Experiments find that Zn (hcp) has a heat capacity of 25.8 J/(mol K). Experiment gives MgF2 (tetragonal) a heat capacity of 57.3 J/(mol K).